Laboratory data

composition & method & electron–phonon coupling constant \\
\hline
Mo0.298Re0.288Ru0.361Pd0.010Pt0.043 (P63/mmc, hcp) & experiment & 0.7 \\
Nb0.75Zr0.25 (Im-3m, bcc, McMillan) & experiment & 0.93 \\
Ti (P63/mmc, hcp) & experiment & 0.38 \\
Li2Pd3B (P4332, filled β-Mn type) & experiment & 1.1 \\
LaIrAs (I41md) & experiment & 0.58 \\
Nb3Sn (Pm-3n, A15) & experiment & 1.8 \\
NbN & experiment & 1.06 \\
Ta (tunnelling) & experiment & 0.69 \\
Zr (empirical value) & experiment & 0.41 \\
Sn & experiment & 0.7 \\
TaS2 (P63/mmc, 2H) & experiment & 0.41 \\
Na (empirical, from tunnelling, Tc and specific heat) & experiment & 0.16 \\